compound & method & density [g/cm³] \\
\hline
BeSO4 (I-4, tetragonal) & experiment & 2.443 \\
Bi2Te3 & experiment & 7.8587 \\
As (gray, 298 K) & experiment & 5.78 \\
B2O3 (amorphous, vitreous, 298 K) & experiment & 1.844 \\
Lu3Al5O12 (Ce-doped scintillator) & experiment & 6.7 \\
Pt (given as relative density) & experiment & 21.45 \\
FeCO3 (R-3c, calcite type) & experiment & 3.97 \\
LaGa0.80Sn0.20Sb2 (SmGaSb2 type) & experiment & 6.942 \\